Laboratory data

According to lab measurements, RbOH(H2O) has a melting point of 145 °C. In the laboratory, K2Be2(SO4)3 shows a melting point of 910 °C. According to lab measurements, TiS3 (incongruent (peritectic)) has a melting point of 632 °C. In the laboratory, Pt0.85Ir0.15 (85/15 wt% alloy) shows a melting point of 1820 °C. According to lab measurements, CsI3 has a melting point of 215 °C. In the laboratory, RbSrCl3 shows a melting point of 660 °C. In the laboratory, Cs2MnGe3Se8 (orthorhombic, approximate) shows a melting point of 708 °C. In the laboratory, SrCl2 (Fm-3m, fluorite) shows a melting point of 870 °C. According to lab measurements, BiCl3 has a melting point of 233 °C. According to lab measurements, TiMn2 (P63/mmc, MgZn2 type, congruent) has a melting point of 1325 °C. In the laboratory, CsCl shows a melting point of 632 °C. According to lab measurements, Fe2B has a melting point of 1390 °C. In the laboratory, Na2Te2 shows a melting point of 348 °C. According to lab measurements, Co3Sn2 has a melting point of 1151 °C. In the laboratory, YB66 (cubic) shows a melting point of 2100 °C. In the laboratory, UAl2 (Fd-3m, C15, approximate) shows a melting point of 1590 °C.